{"formula": "NiOOH (α)", "source": "experimental", "unit cell": "a = 2.81 Å"}
{"formula": "LuRu4B4 (I41/acd)", "source": "experimental", "unit cell": "a = 7.419 Å, c = 14.955 Å"}
{"formula": "Cu2In (P63/mmc, NiAs type, composition may deviate from nominal)", "source": "experimental", "unit cell": "a = 4.27 Å, c = 5.24 Å"}
{"formula": "TbCoGe (TiNiSi type)", "source": "experimental", "unit cell": "a = 6.955 Å, b = 4.242 Å, c = 7.271 Å"}
{"formula": "PuO (Fm-3m, rock salt (B1))", "source": "experimental", "unit cell": "a = 4.948 Å"}
{"formula": "Li1.9Al10.7O17 (R-3m, film, β''-Al2O3 type, single-crystal film)", "source": "experimental", "unit cell": "a = 5.605 Å, c = 33.67 Å"}
{"formula": "Ti (Im-3m, β, bcc, commercially pure, above 882 C)", "source": "experimental", "unit cell": "a = 3.307 Å"}
{"formula": "La (P63/mmc, four-layer hexagonal close-packed cell)", "source": "experimental", "unit cell": "a = 3.774 Å, c = 12.17 Å"}
{"formula": "Rh3Sn2 (P63/mmc, B8, approximate composition)", "source": "experimental", "unit cell": "a = 4.33 Å, c = 5.54 Å"}
{"formula": "WO3 (triclinic)", "source": "experimental", "unit cell": "b = 7.522 Å"}
{"formula": "SrZrO3 (ceramic, orthorhombic perovskite, 298 K)", "source": "experimental", "unit cell": "a = 5.792 Å, b = 5.813 Å, c = 8.2 Å"}
{"formula": "NiGaMnO4 (spinel)", "source": "experimental", "unit cell": "a = 8.38 Å"}
{"formula": "P4S3 (orthorhombic)", "source": "experimental", "unit cell": "c = 13.65 Å"}
{"formula": "Na2Fe2Al10(PO4)8(OH)12(H2O)4 (burangaite)", "source": "experimental", "unit cell": "a = 25.099 Å, b = 5.049 Å, c = 13.438 Å"}
{"formula": "CeO2 (Fm-3m, powder, fluorite, high-surface-area catalyst powder aged at 600 C)", "source": "experimental", "unit cell": "a = 5.42 Å"}
{"formula": "Gd1.30Sr1.70Cu2O5.65 (orthorhombic)", "source": "experimental", "unit cell": "a = 3.738 Å, b = 11.35 Å, c = 20.045 Å"}
{"formula": "Cu2MnSn (Fm-3m, cubic fcc)", "source": "experimental", "unit cell": "a = 6.167 Å"}
{"formula": "Mg12Nd (β, body-centred tetragonal, precipitate in aged Mg alloy)", "source": "experimental", "unit cell": "a = 10.31 Å, c = 5.93 Å"}
{"formula": "PrCo3B2 (P6/mmm, 298 K)", "source": "experimental", "unit cell": "c = 3.015 Å"}
{"formula": "NH4In(SO4)2(H2O)12 (cubic alum, 283 K)", "source": "experimental", "unit cell": "a = 12.427 Å"}
{"formula": "Nd (Im-3m, β, bcc, high-temperature phase, stable above 862 C)", "source": "experimental", "unit cell": "a = 4.13 Å"}
{"formula": "NaCaAlF6(H2O) (thomsenolite)", "source": "experimental", "unit cell": "a = 5.583 Å, b = 5.508 Å, c = 16.127 Å"}
{"formula": "Ce(Co0.834Rh0.166)2", "source": "experimental", "unit cell": "a = 7.237 Å"}
{"formula": "Co2Nb (Fd-3m, powder, C15)", "source": "experimental", "unit cell": "a = 6.769 Å"}
{"formula": "NaCuF3 (powder, monoclinic distorted perovskite, 298 K)", "source": "experimental", "unit cell": "b = 11.37 Å, c = 7.52 Å"}
{"formula": "Cu2O(SO4) (dolerophanite)", "source": "experimental", "unit cell": "a = 8.334 Å, b = 6.312 Å, c = 7.628 Å"}
{"formula": "EuHo2S4 (CaFe2O4 type)", "source": "experimental", "unit cell": "c = 3.96 Å"}
{"formula": "Al0.006Zn0.994 (α, hexagonal)", "source": "experimental", "unit cell": "a = 2.66 Å, c = 4.938 Å"}
{"formula": "As2O3 (cubic)", "source": "experimental", "unit cell": "a = 11.08 Å"}
{"formula": "KRb2C60 (Fm-3m, fcc, cryolite structure, average of two samples)", "source": "experimental", "unit cell": "a = 14.35 Å"}
{"formula": "CaCu3Co4O12 (Im-3, cubic AA'3B4O12-type perovskite)", "source": "experimental", "unit cell": "a = 7.123 Å"}
{"formula": "PbSO3 (orthorhombic)", "source": "experimental", "unit cell": "a = 7.925 Å"}